Experimental results

[measured] NiTi (superelastic (austenitic), nominal composition): nanoindentation hardness = 4.4 GPa
[measured] Si (film, undoped polycrystalline PECVD film): nanoindentation hardness = 16.4 GPa
[measured] Ni80.2P19.8 (amorphous, film, electroless film, 11.5 wt% P, 50 nm indentation depth): nanoindentation hardness = 6.5 GPa
[measured] Ta2O5 (film, thin coating, possibly lowered by substrate influence): nanoindentation hardness = 8.4 GPa
[measured] ZnO (along c): nanoindentation hardness = 4.8 GPa
[measured] NbTaMoW (film, near-equiatomic, ion-beam sputtered at room temperature, 298 K): nanoindentation hardness = 22.8 GPa
[measured] ZnO (P63mc, film, wurtzite, epitaxial layer on sapphire, spherical indenter, along c): nanoindentation hardness = 5.7 GPa
[measured] Ni0.903Mo0.097 (film, electrodeposited, 15 wt% Mo, about 6 nm grains): nanoindentation hardness = 8.6 GPa
[measured] Si (film, 1.9e+20 carriers per cm³, phosphorus-doped polycrystalline PECVD film): nanoindentation hardness = 18.4 GPa
[measured] SiO2 (amorphous, film, RF sputtered at 0.27 Pa on float glass, compressively stressed): nanoindentation hardness = 8.5 GPa
[measured] Si ((100) face, undoped, at 50 nm indentation depth, 298 K): nanoindentation hardness = 12 GPa
[measured] Ta2O5 (amorphous, film, at 11 nm depth, 61 nm film on Si): nanoindentation hardness = 8 GPa
[measured] Yb0.35Co4Sb12 (filled skutterudite, n-type): nanoindentation hardness = 5.8 GPa
[measured] C (amorphous, film, amorphous carbon, sputtered, 100 nm thick on silicon): nanoindentation hardness = 17.2 GPa
[measured] MoS2 (film, sputtered 100 nm film on SiO2, 0-90 nm indentation depth): nanoindentation hardness = 10.5 GPa
[measured] CrN (film): nanoindentation hardness = 16.7 GPa